formula, source, unit cell
"Yb2S3 (Tl2O3 type, low temperature)", experimental, a = 12.47 Å
La2Ni2O5, experimental, "a = 7.843 Å, b = 7.799 Å, c = 7.472 Å"
"Ba7Ca2Mn5O20 (R-3m, 21R)", experimental, "a = 5.821 Å, c = 51.359 Å"
"Ta4Ni2N (Fd-3m, eta (filled Ti2Ni type))", experimental, a = 11.52 Å
"NH4Cl (Pm-3m, CsCl type (B2), phase below 457 K)", experimental, a = 3.87 Å
Gd12Br17C6, experimental, "a = 18.253 Å, b = 11.716 Å, c = 17.795 Å"
K3BAs2 (monoclinic), experimental, c = 9.212 Å
"Cu2ZnSiS4 (α, orthorhombic)", experimental, a = 7.436 Å